Reported measurements

ZrC (293 K) by measurement -> thermal conductivity 19 W/(m K)
La0.5Nd0.5MgAl11O19 (ceramic, lowest value) by measurement -> thermal conductivity 1.95 W/(m K)
Au (300 K) by measurement -> thermal conductivity 315 W/(m K)
Cu (fcc, 293 to 373 K) by measurement -> thermal conductivity 390 W/(m K)
Ni (Fm-3m, fcc) by measurement -> thermal conductivity 89 W/(m K)
Zr (1000 K) by measurement -> thermal conductivity 23 W/(m K)
Zr (100 K) by measurement -> thermal conductivity 33 W/(m K)
SiO2 (quartz, in the basal plane, 300 K) by measurement -> thermal conductivity 6.21 W/(m K)
Al6Si2O13 (ceramic, mullite, 0% porosity, 873 K) by measurement -> thermal conductivity 4.18 W/(m K)
Cu (298 K) by measurement -> thermal conductivity 392.46 W/(m K)
Sn (polycrystal, pure, cast, 103 K) by measurement -> thermal conductivity 81.7 W/(m K)
Ba8Ga16Ge30 (clathrate, n-type, 100 K) by measurement -> thermal conductivity 1.9 W/(m K)
Re (hcp, along c, 800 K) by measurement -> thermal conductivity 55.6 W/(m K)
Pb (223 K) by measurement -> thermal conductivity 38.1 W/(m K)
AlN (P63mc, film, wurtzite, (002)-oriented film grown by HiPIMS) by measurement -> thermal conductivity 250 W/(m K)
Ni (773 K) by measurement -> thermal conductivity 58.1 W/(m K)
BN (ceramic, α (hexagonal)) by measurement -> thermal conductivity 20 W/(m K)
Y (hcp, 293 K) by measurement -> thermal conductivity 14.6 W/(m K)
KCl (373 K) by measurement -> thermal conductivity 6.3 W/(m K)
B4C (ceramic) by measurement -> thermal conductivity 25.94 W/(m K)
Al6Si2O13 (ceramic, mullite, 293 K) by measurement -> thermal conductivity 6.98 W/(m K)
BeO (at theoretical density, 873 K) by measurement -> thermal conductivity 46.86 W/(m K)
Bi2Te3 (film, lattice part, in film plane, 1000 nm thick, MBE, 298 K) by measurement -> thermal conductivity 1.48 W/(m K)
Co0.92Ni0.08SbS (polycrystal, lattice part, nanostructured, 298 K) by measurement -> thermal conductivity 5 W/(m K)